When Mn2SiO4 (600 K) is measured, the elastic constant C55 is 52 GPa. When TiB2 (hexagonal, 298 K) is measured, the elastic constant C55 is 250 GPa. Researchers measured Zn4Si2O7(OH)2(H2O) (hemimorphite, 298 K) and found that its elastic constant C55 is 39 GPa. When Zn (hexagonal, 295 K) is measured, the elastic constant C55 is 39 GPa. Researchers measured Mg (hexagonal, 298 K) and found that its elastic constant C55 is 16 GPa. Researchers measured Mg2SiO4 (forsterite) and found that its elastic constant C55 is 81 GPa. When U is measured, the elastic constant C55 is 73 GPa. When NH4LiSO4 (II, 305.15 K) is measured, the elastic constant C55 is 9.9 GPa. When SiO2 (coesite, 298 K) is measured, the elastic constant C55 is 73 GPa. When Mg1.854Fe0.144SiO4 (olivine) is measured, the elastic constant C55 is 79 GPa. Researchers measured U (orthorhombic, 293 K) and found that its elastic constant C55 is 74 GPa. Researchers measured HIO3 (α) and found that its elastic constant C55 is 21 GPa.